Values from experiment

Researchers measured (Pd0.975Ag0.025)0.99Fe0.01 (polycrystal) and found that its Curie temperature is 29 K.

Researchers measured Fe0.67Co0.33Si and found that its Curie temperature is 55 K.

When EuS (Fm-3m, NaCl type) is measured, the Curie temperature is 16 K.

When Cr3SeTe3 (powder, sintered powder) is measured, the Curie temperature is 214 K.

Researchers measured Co2MnAl (bulk) and found that its Curie temperature is 693 K.

When Mn18.6Ni55.2Ga26.2 (coincides with martensitic transformation) is measured, the Curie temperature is 315 K.

When La0.5Ca0.5MnO3 (bulk and relaxed thin films) is measured, the Curie temperature is 195 K.

Researchers measured Ce2.7La0.3Al11 and found that its Curie temperature is 5.4 K.

When La4Ba2Cu2O10 (422-phase, tetragonal, approximate) is measured, the Curie temperature is 5 K.

When EuS (approximate, from specific heat peak) is measured, the Curie temperature is 16 K.

When HoMo6S8 (Chevrel phase, approximate value) is measured, the Curie temperature is 0.7 K.

When Fe1.5Cr1.5S4 is measured, the Curie temperature is 302 K.

When Mn3InN (perovskite, weak ferromagnetism) is measured, the Curie temperature is 366 K.

When Ni50Mn35.5In14.5 (polycrystal, martensite, ribbon annealed 10 min at 1048 K) is measured, the Curie temperature is 206 K.

When Pr0.68Ca0.22Bi0.1MnO3 is measured, the Curie temperature is 113 K.

When NdNi4B is measured, the Curie temperature is 12 K.

When HoFe0.8Ni0.2O2.8F0.2 is measured, the Curie temperature is 630 K.

Researchers measured Mn5Ge2.5Si0.5 and found that its Curie temperature is 299 K.

When LaCo2P2 is measured, the Curie temperature is 130 K.

Researchers measured CrO2 (P42/mnm, rutile) and found that its Curie temperature is 398 K.

Researchers measured MnFeF5(H2O)2 (ferrimagnetic ordering, printed as T_N) and found that its Curie temperature is 39 K.

When HoN is measured, the Curie temperature is 13 K.

When La0.67Ba0.33Mn0.93Sb0.07O3 is measured, the Curie temperature is 296 K.

Researchers measured La0.8Sr0.2MnO3 (approximate value) and found that its Curie temperature is 300 K.